Measured properties

Experiment gives LuCrO3 (57Fe probe in the chromite, for Fe, 296 K) a quadrupole splitting of 0.21 mm/s.
Experiments find that La0.5Bi0.5Mn0.5Fe0.5O3 (Pnma, polycrystal, orthorhombic perovskite, for Fe, 298 K) has a quadrupole splitting of 0.55 mm/s.
Experiment gives KMg3FeSi3O10(OH)2 (ferriphlogopite, Fe3+, tetrahedral site, for Fe, 298 K) a quadrupole splitting of 0.5 mm/s.
Experiment gives Ca0.2Fe1.9Mg0.1Si3.6Al0.4O10(OH)2 (smectite, octahedral Fe3+, 65% of area, for Fe, 298 K) a quadrupole splitting of 0.23 mm/s.
Experiments find that AlFeF5(H2O)7 (Fe2+ in Fe(OH2)6 octahedra, for Fe, 293 K) has a quadrupole splitting of 3.3 mm/s.
Experiments find that FeTiO3 (ilmenite, ilmenite phase in lunar basalt, after heating to 800 C, for Fe, 84 K) has a quadrupole splitting of 1.1 mm/s.
Experiments find that FeOOH (akaganeite, for Fe, 4.2 K) has a quadrupole splitting of 0.19 mm/s.
Experiments find that CoOOH (β, 57Fe daughter of 57Co dopant, for Fe, 298 K) has a quadrupole splitting of 0.81 mm/s.
Experiments find that Y2BaZnO5 (powder, dilute Fe dopant, signal of 48% area, for Fe) has a quadrupole splitting of 0.49 mm/s.
Experiment gives Fe2(PO4)O (Pnma, α, Fe(III) site, for Fe, 220.5 K) a quadrupole splitting of 1 mm/s.
Experiment gives Na2Mg3Fe2Si8O22(OH)2 (magnesioriebeckite, Fe2+ at M1 site, natural sample, unheated, for Fe, 298 K) a quadrupole splitting of 2.9 mm/s.
Experiments find that FePO4(H2O)2 (phosphosiderite, Fe3+, doublet of 41% area, for Fe) has a quadrupole splitting of 0.47 mm/s.